[lab-measured] BaSO4 (at 589 nm, baryte): birefringence = 0.012